Measured properties

Experiments find that ZrC0.63 (ceramic, sintered, carbon-deficient, 298.2 K) has a thermal conductivity of 0.082 W/(cm K).
Experiments find that W (high-purity, 100 K) has a thermal conductivity of 2.08 W/(cm K).
Experiments find that Nd (hexagonal, 300 K) has a thermal conductivity of 0.16 W/(cm K).
Experiments find that Cd (purity at least 99.9%, 3 K) has a thermal conductivity of 104 W/(cm K).